- Pr2O2SO4: density (measured) 5.86 g/cm³
- CuSO4(H2O)3 (Cc, bonattite, calculated from X-ray cell): density (measured) 2.68 g/cm³
- SiO2 (Fd-3m, β-cristobalite, 573 K): density (measured) 2.205 g/cm³
- ZnLa2Te4 (calculated (X-ray) density): density (measured) 6.35 g/cm³
- Zn7(OH)2(PO4)4(H2O)6 (hibbenite): density (measured) 3.213 g/cm³
- CsCdLuTe3 (orthorhombic): density (measured) 6.106 g/cm³
- Ni(BrO3)2(H2O)6 (Pa-3, cubic): density (measured) 2.575 g/cm³
- Na4Al3Si9O24Cl (marialite): density (measured) 2.56 g/cm³
- Tb3Fe27.0Cr2.0 (C2/m, powder): density (measured) 8.059 g/cm³
- S (monoclinic, 298 K): density (measured) 2 g/cm³
- Tb (P63/mmc, hcp, 298 K): density (measured) 8.253 g/cm³
- W2C (P-3m1, Mo2C type): density (measured) 17.2 g/cm³